As measured, Ru0.9807Rh0.0193 (uncorrected for refraction, 298 K) is found to have a unit cell of a = 2.706 Å, c = 4.282 Å.

CdIn2Se4 (tetragonal chalcopyrite type, second modification, a = 581 pm) was studied experimentally, and its unit cell equals c = 23.26 Å.

Er2Ru2O7 (Fd-3m, pyrochlore) was studied experimentally, and its unit cell equals a = 10.12 Å.

Tl2BaFe(NO2)6 (J2_1 or related cubic structure) was studied experimentally, and its unit cell equals a = 10.57 Å.

As measured, Pb2Pd (I4/mcm, CuAl2 type (C16)) is found to have a unit cell of a = 6.84 Å, c = 5.82 Å.

Fe7Si8O22(OH)2 (grunerite, tremolite type) was studied experimentally, and its unit cell equals a = 9.572 Å, b = 18.44 Å, c = 5.342 Å.

Fe5Zn21 (F-43m, powder, gamma-1) was studied experimentally, and its unit cell equals a = 17.977 Å.

YBa2Cu3O7 (orthorhombic) was studied experimentally, and its unit cell equals a = 3.85 Å, b = 3.88 Å.

Cu0.28LaTe2 (orthorhombic) was studied experimentally, and its unit cell equals a = 7.72 Å, b = 8.6 Å, c = 6.25 Å.

As measured, K5(UO2)2F9 (monoclinic) is found to have a unit cell of a = 19.79 Å, b = 6.13 Å, c = 11.59 Å.

As measured, NiFe0.5Al1.5O4 (Fd-3m, powder, spinel) is found to have a unit cell of a = 8.106 Å.

Hg2I2 (I4/mmm, Hg2Cl2 type) was studied experimentally, and its unit cell equals a = 4.924 Å, c = 11.633 Å.

Fe0.9776W0.0224 (bcc, solid solution) was studied experimentally, and its unit cell equals a = 2.874 Å.

Cu2(PO4)(OH) (libethenite) was studied experimentally, and its unit cell equals a = 8.062 Å, b = 8.384 Å, c = 5.881 Å.

Na5(NH4)Mn3(B9P6O33(OH)3)(H2O)1.5 (hexagonal) was studied experimentally, and its unit cell equals a = 11.933 Å, c = 12.129 Å.

CrN (cubic) was studied experimentally, and its unit cell equals a = 4.138 Å.

ThCo2Ge2 (I4/mmm, ThCr2Si2 type) was studied experimentally, and its unit cell equals a = 4.109 Å, c = 9.934 Å.

As measured, Tl2GeTe5 (P4/mbm, tetragonal) is found to have a unit cell of a = 8.243 Å, c = 14.918 Å.

As measured, SiC (P63mc, 2H) is found to have a unit cell of a = 3.076 Å, c = 5.058 Å.

LaNi0.74Sn2 (CeNiSi2 type) was studied experimentally, and its unit cell equals a = 4.52 Å, b = 17.79 Å, c = 4.51 Å.

As measured, NdSb (Fm-3m, NaCl type) is found to have a unit cell of a = 6.309 Å.

YPO4(H2O)2 (H4_6 (gypsum type)) was studied experimentally, and its unit cell equals b = 15.12 Å, c = 6.28 Å.

As measured, Pb9Sb22S42 (zinkenite, hexagonal, smaller cell, half the a and c of other reports) is found to have a unit cell of a = 22.108 Å, c = 4.327 Å.

K4Sn4Se10(H2O)4.5 (rhombohedral, hexagonal setting) was studied experimentally, and its unit cell equals a = 15.32 Å, c = 21.019 Å.

Na1.6Li0.3Al10.7O17 (β''-alumina) was studied experimentally, and its unit cell equals a = 5.61 Å, c = 33.565 Å.

As measured, NaCrS2 (R-3m, F5_1 type) is found to have a unit cell of a = 3.53 Å, c = 19.57 Å.

As measured, MnFe2O4 (Fd-3m, spinel, 298 K) is found to have a unit cell of a = 8.5 Å.

As measured, (NH4)4P4O12 (ammonium tetrametaphosphate) is found to have a unit cell of a = 10.433 Å, b = 10.871 Å, c = 12.588 Å.

Ba3Ce2(CO3)5F2 (cebaite-(Ce)) was studied experimentally, and its unit cell equals a = 21.42 Å.

As measured, BaNi2(PO4)2 (R-3, 4.2 K) is found to have a unit cell of a = 4.81 Å, c = 23.22 Å.

U (α) was studied experimentally, and its unit cell equals a = 2.854 Å, b = 5.868 Å, c = 4.958 Å.

UO2 (ceramic, undoped pellet, from (311) reflection) was studied experimentally, and its unit cell equals a = 5.472 Å.